Experimental results

| compound | pressure derivative of the bulk modulus, measured |
|---|---|
| Mo (isothermal, 298 K) | 4.7 |
| Mg3Al2Si3O12 (Ia-3d, pyrope) | 3.5 |
| CaMgSi2O6 (C2/c, diopside) | 4.8 |
| NaF (NaCl structure, from pressure derivatives of single-crystal elastic constants) | 5.2 |
| Fe (P63/mmc, hcp (ε), third-order Birch-Murnaghan fit, high-pressure phase extrapolated to zero pressure, 298 K) | 5.6 |
| Al2SiO5 (Pnma, sillimanite) | 5 |
| CaSiO3 (Pm-3m, cubic perovskite, isothermal, third-order Birch-Murnaghan fit, 300 K) | 3.9 |
| Ni3V2O8 (powder, orthorhombic, kagome staircase, third-order Birch-Murnaghan fit, hydrostatic data to 7.6 GPa, 298 K) | 4.4 |
| CsCl | 5.5 |
| Bi | 5.7 |
| Fe3C (Pnma, powder, cementite, compression to 30 GPa, 300 K) | 4.8 |
| Ta (Rydberg-Vinet fit, updated ruby pressure scale, 300 K) | 3.6 |